Fe0.976Mn0.024Sb2 (powder, marcasite, 298 K) | lab-measured | unit cell a = 5.835 Å, b = 6.543 Å, c = 3.202 Å
Fe3C (ε, hexagonal) | lab-measured | unit cell a = 4.767 Å, c = 4.354 Å
Na2CoAlF7 (monoclinic weberite type (Z = 16), 298 K) | lab-measured | unit cell a = 12.378 Å, b = 7.21 Å, c = 24.019 Å
Sb2O3 (valentinite) | lab-measured | unit cell a = 4.92 Å, b = 12.46 Å, c = 5.42 Å
NaTmTiO4 (tetragonal) | lab-measured | unit cell a = 3.78 Å, c = 12.05 Å
(Co(H2O)(NH3)5)2(S2O6)3(H2O)2 | lab-measured | unit cell a = 13.538 Å, b = 15.82 Å, c = 6.593 Å
Na0.9Mo6O17 | lab-measured | unit cell c = 12.983 Å
Na2BO2(OH) (Pnma setting) | lab-measured | unit cell a = 8.627 Å, b = 3.512 Å, c = 9.863 Å